compound, source, density [g/cm³]
"Cu3SnS4 (kuramite, tetragonal)", measured, 4.56
NaAl3Si3O10(OH)2 (paragonite), measured, 2.7
Au (drawn), measured, 19.3
"CaCO3 (R-3c, calcite, 298 K)", measured, 2.71